| composition | transverse speed of sound [km/s], lab-measured |
|---|---|
| Ni (cubic, along [111]) | 2.97 |
| NaCl (cubic, along [111], 298 K) | 2.78 |
| NaF (Fm-3m, polycrystal, rock salt) | 3.34 |
| NaBr (polarized along [1-10], along [110], 293 K) | 2.13 |
| Cr0.2Mn0.2Fe0.4Ni0.2 (polycrystal, fcc) | 3.132 |
| Ge (Fd-3m, diamond, TA2 mode, along [110]) | 3.54 |
| NaCl (Fm-3m, halite) | 2.63 |
| KCl (Fm-3m, rock salt, Hill average from single-crystal elastic constants, 295 K) | 2.18 |
| ZnSe (cubic, polarised along [1-10], along [110], 298 K) | 1.82 |
| ErBa2Cu3O6.9 (ceramic, 123, corrected for porosity, 10 MHz, 80 K) | 2.71 |
| BaSO4 (barite) | 2.27 |
| Co2TiO4 (Fd-3m, polycrystal, spinel) | 3.56 |
| KAlSi3O8 (K-feldspar) | 3.05 |
| CaMg(CO3)2 (dolomite, isotropic polycrystalline average) | 4.23 |
| CaF2 (along [100], 293 K) | 3.3 |
| Ge (Fd-3m, diamond, along [111]) | 3.04 |
| Dy (293 K) | 1.733 |
| KI (along [111], 293 K) | 1.68 |
| InAs (zincblende, along [001], 300 K) | 2.64 |
| Th (cubic, 0 K) | 1.574 |
| HgS (cinnabar) | 1.27 |
| FeAl2O4 (Fd-3m, spinel, along [001]) | 5.585 |
| Ag3AsS3 (proustite, quasi-shear, along [010], 293 K) | 1.5 |
| Ge (293 K) | 3.1 |